Reported measurements

Experiments find that FeO (NaCl type, rhombohedrally distorted) has a unit cell of a = 4.31 Å.
Experiments find that Cs0.33MoO3 (monoclinic red bronze) has a unit cell of a = 15.862 Å, b = 7.728 Å, c = 6.408 Å.